Reported measurements

Researchers measured Al0.108V0.892 (cubic) and found that its superconducting temperature is 1.82 K.

When SnV3 is measured, the superconducting temperature is 3.8 K.

When K3C60 is measured, the superconducting temperature is 19.4 K.

Researchers measured La1.75Sr0.25CuO4 (broad transition, about 8 K wide) and found that its superconducting temperature is 11.3 K.

When Sc0.111Mo0.224Nb0.335Hf0.11Zr0.11Ti0.11 (Im-3m, bcc) is measured, the superconducting temperature is 4.4 K.

Researchers measured HfRuP (P-62m, hexagonal Fe2P type) and found that its superconducting temperature is 13 K.

When Os (bulk, at one atmosphere) is measured, the superconducting temperature is 0.7 K.

When NdMo6S8 (Chevrel phase) is measured, the superconducting temperature is 3.5 K.

Researchers measured LuBa2Cu3O7 (film, epitaxial (001) MOCVD film on LaAlO3, oxygen annealed) and found that its superconducting temperature is 88 K.

When NbN (powder, cubic, combustion-synthesized powder) is measured, the superconducting temperature is 14.3 K.

When Nb0.9848O0.0152 (oxygen dissolved in Nb wire) is measured, the superconducting temperature is 8.04 K.

When Nb0.9494H0.0506 (α-bcc, cooled from 800 C) is measured, the superconducting temperature is 7.83 K.

Researchers measured PbMo6S8 (ceramic, Chevrel phase) and found that its superconducting temperature is 13.2 K.

Researchers measured Nb0.5Zr0.5 (Im-3m, bcc) and found that its superconducting temperature is 9.3 K.

When MoN (hexagonal) is measured, the superconducting temperature is 14.8 K.

When HgBa2Ca2Cu3O8 (optimal doping) is measured, the superconducting temperature is 133 K.

When In (at 1 atm) is measured, the superconducting temperature is 3.41 K.

When Fe(Se0.8S0.2) (11, approximate) is measured, the superconducting temperature is 15.5 K.

Researchers measured Al (zero field) and found that its superconducting temperature is 1.2 K.

When Pb (fcc) is measured, the superconducting temperature is 7.2 K.

When SmFeAsO0.9F0.1 (approximate value) is measured, the superconducting temperature is 43 K.

Researchers measured V3Si0.76Be0.24 (Pm-3n, Cr3Si type) and found that its superconducting temperature is 15.6 K.

Researchers measured MgB2 (P6/mmm, film, AlB2 type, approximate, maximum, pulsed laser deposited film) and found that its superconducting temperature is 38 K.

Researchers measured Y0.9Zr0.1C1.45 (A2C3 structure, cubic) and found that its superconducting temperature is 13 K.